{"formula": "LiF (Fm-3m, rock-salt, approximate)", "source": "measured", "band gap [eV]": 14.0}
{"formula": "AlAs (indirect, 77 K)", "source": "measured", "band gap [eV]": 2.22}
{"formula": "YH3 (film, slightly hydrogen-deficient YH3-δ)", "source": "measured", "band gap [eV]": 2.6}
{"formula": "GaN (hexagonal, 0 K)", "source": "measured", "band gap [eV]": 3.5}
{"formula": "Ga6Sb5Te (optical transmission, 300 K)", "source": "measured", "band gap [eV]": 0.65}
{"formula": "B (β-rhombohedral, intrinsic, approximate)", "source": "measured", "band gap [eV]": 1.56}
{"formula": "AlN (approximate, 298 K)", "source": "measured", "band gap [eV]": 6.2}
{"formula": "CuWO4 (indirect, approximate)", "source": "measured", "band gap [eV]": 2.1}
{"formula": "HfO2 (amorphous, film, O-rich film, Hf:O 1:2.33 by RBS, XPS O 1s energy loss)", "source": "measured", "band gap [eV]": 5.65}
{"formula": "AlSb (F-43m, zincblende, indirect, X and L, 300 K)", "source": "measured", "band gap [eV]": 1.6}
{"formula": "BN (F-43m, zincblende, 298 K)", "source": "measured", "band gap [eV]": 6.36}
{"formula": "CuAlSe2 (I-42d, direct)", "source": "measured", "band gap [eV]": 2.67}
{"formula": "Cu19In29Se52 (film, In-rich CuInSe2 film, Cu:In:Se = 19:29:52)", "source": "measured", "band gap [eV]": 1.07}
{"formula": "Si (approximate)", "source": "measured", "band gap [eV]": 1.11}
{"formula": "Hg0.8Cd0.2Te (300 K)", "source": "measured", "band gap [eV]": 0.17}
{"formula": "C (Fd-3m, diamond, indirect, 300 K)", "source": "measured", "band gap [eV]": 5.43}
{"formula": "CuInSe2 (film, nearly stoichiometric, deposited at 350 C)", "source": "measured", "band gap [eV]": 0.94}
{"formula": "BeSe (300 K)", "source": "measured", "band gap [eV]": 4.3}
{"formula": "InSb (F-43m, sphalerite, at Γ)", "source": "measured", "band gap [eV]": 0.18}
{"formula": "Si (Fd-3m, diamond, indirect, minimum near X, 300 K)", "source": "measured", "band gap [eV]": 1.11}
{"formula": "InP (F-43m, zincblende, direct)", "source": "measured", "band gap [eV]": 1.42}
{"formula": "Na0.5Bi2.5Nb2O9 (film, undoped, approximate)", "source": "measured", "band gap [eV]": 3.2}
{"formula": "InAs (300 K)", "source": "measured", "band gap [eV]": 0.34}
{"formula": "KSb (P21/c)", "source": "measured", "band gap [eV]": 0.82}
{"formula": "TiO2 (P42/mnm, rutile, 298 K)", "source": "measured", "band gap [eV]": 3.06}
{"formula": "GaInP2 (film, disordered, on (511) GaAs, exciton binding corrected, photoluminescence, 10 K)", "source": "measured", "band gap [eV]": 2.0}
{"formula": "Si2Te3 (hexagonal)", "source": "measured", "band gap [eV]": 1.89}
{"formula": "Al2O3 (approximate value)", "source": "measured", "band gap [eV]": 9.0}
{"formula": "ZnO", "source": "measured", "band gap [eV]": 3.21}
{"formula": "AgGaSe2 (I-42d, chalcopyrite)", "source": "measured", "band gap [eV]": 1.85}
{"formula": "SiO2 (amorphous, fused silica)", "source": "measured", "band gap [eV]": 9.6}
{"formula": "Pb5Ge3O11 (approximate)", "source": "measured", "band gap [eV]": 3.2}